Laboratory data

| formula | melting point [°C], experimental |
|---|---|
| TiAl (P4/mmm, L1_0) | 1460 |
| Li2HgSnSe4 (congruent) | 665 |
| La3Ga5GeO14 | 1470 |
| Cl2O6 (solid, decomposes at melting point) | 3.5 |
| MnAs (P63/mmc, hexagonal, NiAs type) | 935 |
| Ag2MnSnS4 (incongruent) | 790 |
| Se (P3121, trigonal) | 219.2 |
| CaMgSiO4 (approximate) | 1500 |
| Pb5(PO4)3F (fluopyromorphite) | 1098 |
| LiHSO4 | 171 |
| Ag3SI (α) | 700 |
| Zn2SiO4 | 1512 |
| Ce2O3 (P-3m1, La2O3 type, in hydrogen) | 2160 |
| SbCl3.25F1.75 | 50 |
| TaN (hexagonal) | 3360 |
| Pt0.709Co0.138Pd0.153 (liquidus, 5 wt% Co, 10 wt% Pd) | 1730 |